Task: give the experimental result for Rh(NH3)5Cl3 (mean metal-ammonia distance, for Rh-N).
Answer: bond length 2.055 Å

Q: What bond length has been measured for Se (trigonal, within chains, for Se-Se)?
A: 2.37 Å.

Q: What bond length has been measured for CaMn2O4 (marokite, octahedral Mn3+ site, mean of four short bonds, for Mn-O)?
A: 1.927 Å.

Task: give the experimental result for Pb2O(CrO4) (phoenicochroite, mean over CrO4 tetrahedron, for Cr-O).
Answer: bond length 1.67 Å

Task: give the experimental result for NiF2 (P42/mnm, rutile, the other two bonds, for Ni-F).
Answer: bond length 1.986 Å

Q: What bond length has been measured for NaH (fcc, for Na-H)?
A: 2.445 Å.

Q: What bond length has been measured for Mn3SnC (cubic, low temperature, magnetically ordered phase, for Mn-Sn)?
A: 2.824 Å.

Q: What bond length has been measured for Ca10(Si2O7)2(SiO4)Cl2(OH)2 (rustumite, average over silicate tetrahedra, for Si-O)?
A: 1.632 Å.

Q: What bond length has been measured for Y0.4Pr0.6Ba2Cu3O7 (orthorhombic, Y-O(3) bond, shared Y/Pr site, for Y-O)?
A: 2.4273 Å.

Task: give the experimental result for K2NaMnF6 (tetragonally distorted K2NaAlF6 type, two long bonds of elongated octahedron, for Mn-F).
Answer: bond length 2.06 Å

Q: What bond length has been measured for Cu(NH3)2Br2 (for Cu-N)?
A: 2.03 Å.

Task: give the experimental result for NaZnHP2O7 (shortest Na-O distance, for Na-O).
Answer: bond length 2.308 Å